Reported measurements

- Al2O3 (ceramic, 99% Al2O3 ceramic): linear thermal expansion coefficient (experimental) 6.4 10⁻⁶/K